Values from experiment

Researchers measured BN (hexagonal, along a) and found that its linear thermal expansion coefficient is -2.9 10⁻⁶/K.

When Na5YSi4O12 (along a, 298 to 773 K) is measured, the linear thermal expansion coefficient is 8.5 10⁻⁶/K.